By experiment, one obtains for GaN0.01As0.99 (film, ion-beam-synthesized layer, N content approximate, photoreflectance) a band gap of 1.24 eV. By experiment, one obtains for Sm2Ti2O5S2 a band gap of 1.9 eV. Measurements on CsSnCl3 yield a band gap of 2.8 eV. By experiment, one obtains for CdDy2S4 (Fd-3m, spinel, another study gives 1.20 eV) a band gap of 2.5 eV.